Laboratory data

ZrZn6 (orthorhombic) | measured | unit cell a = 17.8 Å, b = 12.5 Å, c = 8.7 Å
PrAu1.5Ga2.5 (P4/nmm, CaBe2Ge2 type) | measured | unit cell a = 4.324 Å, c = 10.682 Å
Pr2Mn17C1.77 (R-3m, Th2Zn17 type) | measured | unit cell a = 8.871 Å, c = 12.783 Å
U2N3 (P-3m1, La2O3 type) | measured | unit cell a = 3.7 Å, c = 5.826 Å
W0.64N (P63, film, δ_H^III) | measured | unit cell a = 2.87 Å, c = 11 Å
GaN (F-43m, zincblende, 298 K) | measured | unit cell a = 4.5 Å
CdO (298 K) | measured | unit cell a = 4.689 Å
Na1.67Mg0.67Al10.33O17 (β''-Al2O3) | measured | unit cell a = 5.61 Å, c = 33.54 Å
LiAl6(Si7Al)O20(OH)10 (lunijianlaite, hexagonal axes) | measured | unit cell a = 5.085 Å, c = 23.367 Å
Pr2Pb(GeS4)2 (trigonal) | measured | unit cell a = 8.984 Å, c = 26.867 Å
UAs2 (P4/nmm, Cu2Sb type) | measured | unit cell a = 3.962 Å, c = 8.132 Å
Tb117Fe52Ge112 (Fm-3m, Tb117Fe52Ge112 type) | measured | unit cell a = 28.58 Å
Th3P4 (I-43d, Th3P4 type) | measured | unit cell a = 8.65 Å
Al6Si2O13 (powder, mullite, 71.2 wt% Al2O3, 28.6 wt% SiO2) | measured | unit cell a = 7.546 Å, b = 7.692 Å, c = 2.883 Å
FeO(OH) (goethite) | measured | unit cell a = 4.596 Å, b = 9.957 Å, c = 3.021 Å
Cu2FeSn3S8 (rhodostannite) | measured | unit cell a = 7.27 Å
MgSiO3 (R-3, ilmenite type) | measured | unit cell a = 4.728 Å, c = 13.559 Å
Tm2RuB6 (powder, Y2ReB6 type) | measured | unit cell a = 9.06 Å, b = 11.42 Å, c = 3.609 Å
Mo0.63N0.37 (film, cubic, sputtered film, about 37 at.% N) | measured | unit cell a = 4.196 Å
Al10N8O3 (20H) | measured | unit cell c = 52.945 Å
FeTa2O6 (tapiolite) | measured | unit cell a = 4.75 Å
Ca(BH4)2 (I-42d, powder, 495 K) | measured | unit cell a = 5.845 Å, c = 13.228 Å
Ho2Ge2O7 (P41212, powder, Er2Ge2O7 type) | measured | unit cell a = 6.806 Å, c = 12.38 Å
ZnMnTi3O8 (ordered spinel, cubic) | measured | unit cell a = 8.449 Å
GdCo2B2 (I4/mmm, polycrystal, body-centred tetragonal) | measured | unit cell a = 3.577 Å, c = 9.537 Å
MgZn2 (β'1, hexagonal, coherent rod precipitate in Mg-Zn alloy) | measured | unit cell a = 5.2 Å, c = 8.5 Å
Ce3B2N4 (orthorhombic) | measured | unit cell c = 10.713 Å
Gd6CdSi2S14 | measured | unit cell a = 9.985 Å, c = 5.635 Å
SmBr3 (powder, PuBr3 type) | measured | unit cell a = 4.039 Å, b = 12.729 Å, c = 9.14 Å
V8C7 (P4332, cubic, ordered carbon vacancies) | measured | unit cell a = 8.32 Å
Gd3Br(SiS4)2 | measured | unit cell a = 15.565 Å, b = 7.508 Å, c = 10.745 Å
CaAl2Si2O8 (hexagonal (synthetic anorthite)) | measured | unit cell a = 5.1 Å, c = 14.72 Å